Laboratory data

Q: What band gap has been measured for SiC (α (hexagonal))?
A: 3.1 eV.

Q: What band gap has been measured for K1.25Pb3.50Bi7.25Se15 (monoclinic)?
A: 0.5 eV.

Task: give the experimental result for KTa0.5Nb0.5O3.
Answer: band gap 3.6 eV

Task: give the experimental result for InN (P63mc, film, wurtzite, direct, Varshni fit extrapolated to 0 K, optical absorption edge, 0 K).
Answer: band gap 0.7 eV

Task: give the experimental result for CdS (P63mc, wurtzite, A exciton energy plus exciton binding energy, reflectivity, 4.2 K).
Answer: band gap 2.6 eV

Q: What band gap has been measured for Cu2SnS1.2Se1.8?
A: 0.7 eV.

Task: give the experimental result for Ga2O3 (3.5e+17 carriers per cm³, β, n-type, valence band maximum relative to Fermi level pinned near conduction band, ARPES, 298 K).
Answer: band gap 4.9 eV

Q: What band gap has been measured for LiNbO3 (approximate)?
A: 4.0 eV.

Task: give the experimental result for CdS (direct, bulk value, 298 K).
Answer: band gap 2.4 eV

Task: give the experimental result for InSb (zincblende, direct, 298 K).
Answer: band gap 0.2 eV

Task: give the experimental result for Tl2Au4S3 (direct).
Answer: band gap 1.6 eV

Task: give the experimental result for PbSe (295 K).
Answer: band gap 0.2 eV

Task: give the experimental result for NiMoO4.
Answer: band gap 2.0 eV

Q: What band gap has been measured for MnSi1.70 (higher manganese silicide, thermal gap from intrinsic conduction at 700-1000 C, intrinsic electrical conductivity)?
A: 0.5 eV.

Q: What band gap has been measured for EuSe (Fm-3m, NaCl type, 4f to 5d(t2g) conduction band)?
A: 1.8 eV.

Q: What band gap has been measured for HgS (trigonal, direct, 4.2 K)?
A: 2.3 eV.

Q: What band gap has been measured for AgSbS2?
A: 1.7 eV.

Q: What band gap has been measured for CdO (indirect, degenerate n-type, electron density 1 to 4 x 10^19 cm-3, photoelectrochemical quantum yield)?
A: 0.9 eV.

Q: What band gap has been measured for ZnTe?
A: 2.2 eV.

Task: give the experimental result for ZnDy2S4 (orthorhombic).
Answer: band gap 3.1 eV

Task: give the experimental result for CuInSe2 (film, solar cell absorber layer).
Answer: band gap 1.0 eV

Task: give the experimental result for GaAs (77 K).
Answer: band gap 1.5 eV

Q: What band gap has been measured for LaBr3 (Ce-doped scintillator)?
A: 5.9 eV.

Task: give the experimental result for CdS (direct).
Answer: band gap 2.6 eV

Task: give the experimental result for RbBr.
Answer: band gap 7.7 eV

Task: give the experimental result for TiO2 (film, polycrystalline, chemical bath deposited, 3.0 M precursors).
Answer: band gap 3.3 eV

Task: give the experimental result for Sn24P19.3I8 (298 K).
Answer: band gap 0.04 eV

Q: What band gap has been measured for CaB6 (at X point, approximate, ARPES)?
A: 1.0 eV.

Task: give the experimental result for CdEr2S4 (Fd-3m, spinel).
Answer: band gap 1.8 eV

Q: What band gap has been measured for InP (low temperature, about 0 K)?
A: 1.4 eV.

Task: give the experimental result for GaAs (near room temperature).
Answer: band gap 1.4 eV

Q: What band gap has been measured for La2Pb4Se7 (p-type)?
A: 0.9 eV.